As measured, Mo2C ((10-12) face, cph (L'_3), indentations perpendicular to a1 axis, accurate to about 10%) is found to have a Young's modulus of 302.04 GPa.
As measured, Pb (annealed, 373 K) is found to have a Young's modulus of 15.98 GPa.
SiC (ceramic, β, sintered, 94% dense, 298 K) was studied experimentally, and its Young's modulus equals 378 GPa.
AlN (sample density 3.03 g/cm3, 298 K) was studied experimentally, and its Young's modulus equals 343.72 GPa.